Researchers measured Pb2FeNbO6 (ceramic, perovskite, combustion-derived powder, sintered to 94-96% density) and found that its piezoelectric coefficient d33 is 250 pC/N.
When BaZr0.2Ti0.8O3 (ceramic, SPS at 1100 C, annealed at 1300 C) is measured, the piezoelectric coefficient d33 is 126 pC/N.
When Pb0.85Ca0.15TiO3 (film, sol-gel film on Si substrate, poled, substrate-clamped) is measured, the piezoelectric coefficient d33 is 59 pC/N.
When BaTiO3 (ferroelectric phase) is measured, the piezoelectric coefficient d33 is 86 pC/N.
Researchers measured Bi4Ti3O12 (approximate value, undoped) and found that its piezoelectric coefficient d33 is 7 pC/N.
Researchers measured BaTiO3 (film, direct effect, sputtered film) and found that its piezoelectric coefficient d33 is 12 pC/N.
When PbMg0.0833Nb0.1667Zr0.3525Ti0.3975O3 (ceramic, poled ceramic) is measured, the piezoelectric coefficient d33 is 530 pC/N.
When Pb0.96Sr0.04(Zr0.53Ti0.47)0.9Mn0.1O3 (ceramic) is measured, the piezoelectric coefficient d33 is 257 pC/N.
When Bi0.5Na0.48K0.02TiO3 is measured, the piezoelectric coefficient d33 is 120 pC/N.
Researchers measured ZnO (wurtzite) and found that its piezoelectric coefficient d33 is 11.67 pC/N.
When Bi0.5Na0.35K0.15TiO3 (ceramic) is measured, the piezoelectric coefficient d33 is 160 pC/N.
When KNbO3 (orthorhombic) is measured, the piezoelectric coefficient d33 is 24.5 pC/N.
Researchers measured Al0.57Sc0.43N (film) and found that its piezoelectric coefficient d33 is 27.6 pC/N.
When BaTiO3 (ceramic, poled ceramic, density 5500 kg/m3, printed as d11 (longitudinal), 293 K) is measured, the piezoelectric coefficient d33 is 150 pC/N.
Researchers measured PbTi0.3626Zr0.5684V0.049Cd0.01W0.01O3 (ceramic, poled) and found that its piezoelectric coefficient d33 is 280 pC/N.
When K0.5Na0.5NbO3 (doped with 0.5% MnO2, along [001]) is measured, the piezoelectric coefficient d33 is 270 pC/N.
Researchers measured (Ba0.84Ca0.16)(Ti0.9Zr0.1)O3 and found that its piezoelectric coefficient d33 is 328 pC/N.
When K0.465Na0.465Li0.07NbO3 (ceramic, perovskite, 298 K) is measured, the piezoelectric coefficient d33 is 240 pC/N.
Researchers measured (Pb0.85Nd0.10)(Ti0.99Mn0.01)O3 (ceramic, perovskite, poled, 298 K) and found that its piezoelectric coefficient d33 is 56.8 pC/N.
When Na0.5K0.5NbO3 (ceramic, hot-pressed, ~99% dense, approximate value) is measured, the piezoelectric coefficient d33 is 160 pC/N.
When (K0.44Na0.52Li0.04)(Nb0.86Ta0.10Sb0.04)O3 (ceramic, randomly oriented grains) is measured, the piezoelectric coefficient d33 is 300 pC/N.
Researchers measured PbZr0.44Ti0.48(Ni0.33Sb0.67)0.08O3 (ceramic, poled) and found that its piezoelectric coefficient d33 is 300 pC/N.
When CaBi4Ti3.975W0.025O15 is measured, the piezoelectric coefficient d33 is 10 pC/N.
Researchers measured PbTiO3 (perovskite, 298 K) and found that its piezoelectric coefficient d33 is 56 pC/N.